| composition | unit cell, experimental |
|---|---|
| Cu2(SO4)O (dolerophanite) | a = 9.41 Å, b = 6.31 Å, c = 7.64 Å |
| EuAl2 (Fd-3m, Cu2Mg type) | a = 8.121 Å |
| Mg3Si4O10(OH)2 (talc, triclinic) | a = 5.29 Å, b = 9.173 Å, c = 9.46 Å |
| TlLaSrCuO5 (P4/mmm) | a = 3.779 Å, c = 8.847 Å |
| RhBi2 (arsenopyrite, 298 K) | b = 6.795 Å |
| Hg3CrO4S2 (edoylerite) | a = 7.524 Å, b = 14.819 Å, c = 7.443 Å |
| Th4S7 (P63/m, Th4S7 type) | a = 11.041 Å, c = 3.983 Å |
| Fe5Si3 (P63/mcm, Mn5Si3 type, high-temperature phase) | a = 6.75 Å |
| Si2Te3 (triclinic) | a = 7.428 Å, b = 7.428 Å, c = 13.488 Å |
| Na11Sn2PS12 (tetragonal, 295 K) | a = 13.644 Å, c = 27.271 Å |
| RbAu(CN)2 | a = 18.45 Å, b = 8.998 Å, c = 13.418 Å |
| TmPtGe2 (YIrGe2 type) | a = 4.263 Å, b = 16.2 Å, c = 8.657 Å |